{"formula": "MoC (298.15 K)", "source": "lab-measured", "standard entropy [J/(mol K)]": 37}
{"formula": "NaCa2Mg4Al3Si6O22F2 (fluorpargasite, 298 K)", "source": "lab-measured", "standard entropy [J/(mol K)]": 583}